Experimental results

compound, source, thermal conductivity [W/(cm K)]
Au (800 K), measured, 2.92
"Ge (Fd-3m, diamond, 77 K)", measured, 3
Co (500 K), measured, 0.745
"AgBr (cast rod, 683.2 K)", measured, 0.00607
"Ge (Fd-3m, diamond, 300 K)", measured, 0.64
"BN (hexagonal, pyrolytic (CVD), turbostratic, in the basal plane, 293 K)", measured, 0.62
"As (polycrystal, gray, provisional value, 373.2 K)", measured, 0.427
"Cu (high-purity, 1000 K)", measured, 3.52